Measured properties

composition & method & superconducting temperature [K] \\
\hline
YMo6S7 (upper end of transition, lower end 2.42 K) & experiment & 2.66 \\
La1.8Sr0.2CuO4 (tetragonal, resistive midpoint) & experiment & 39 \\
Mo6Br2S6 (approximate value) & experiment & 14 \\
Nb3Sn (Pm-3n, film, A-15, saturated damage by 2 MeV 4He irradiation) & experiment & 2.9 \\
MgB2 (P6/mmm, polycrystal, nominal Mg:B 1.00:2) & experiment & 37.5 \\
Mg0.70Zn0.24Ga0.06 (amorphous) & experiment & 0.11 \\
Pb (zero field) & experiment & 7.22 \\
Ba (film, thin film, usually condensed at low temperature) & experiment & 3 \\
Tl2Ba2CuO6 (I4/mmm) & experiment & 85 \\
C (Fd-3m, film, diamond, heavily boron-doped, polycrystalline CVD thick film, resistive onset) & experiment & 10 \\
Ba2Ca3Cu4O10 (I4/mmm, maximum Tc) & experiment & 117 \\
Ba0.6K0.4BiO3 (perovskite, peak value, at optimum doping) & experiment & 30 \\
HgBa2CuO4 (optimal Tc, nominal oxygen content) & experiment & 94 \\
Nb3Ge (Pm-3n, A15) & experiment & 22.5 \\
Mo3(Se0.8S0.2)4 (Mo3Se4 type, upper end of transition width, zero pressure) & experiment & 3.52 \\
Rb3C60 (zero magnetic field) & experiment & 29 \\